Laboratory data

compound & method & refractive index \\
\hline
NaI (long-wavelength limit, n infinity) & experiment & 1.7 \\
CsNd(SO4)2(H2O)4 (P21/c, at 435 nm, least principal value) & experiment & 1.5 \\
MgSeO4(H2O)6 (C2/c, at 589 nm, greatest principal value) & experiment & 1.5 \\
Ag3SbS3 (at 10600 nm, in the basal plane, 293 K) & experiment & 2.7 \\